compound	standard entropy (experimental) [J/(mol K)]
ZnSiF6(H2O)6 (R-3, 298.15 K)	437
UAsSe (298.15 K)	131.9
Fe (from free-energy function at 298.15 K, 298.15 K)	27.2
RbBr (298 K)	110
MgBr2(H2O)6 (298 K)	397
Sn (298.15 K)	51.1
AgP2 (298 K)	91.2
PCl5	166.5